composition, source, monoclinic angle β [°]
"HoKP4O12 (monoclinic, PrNH4P4O12 type)", experimental, 112.63
CsGaS2 (RbFeS2 type), experimental, 113.1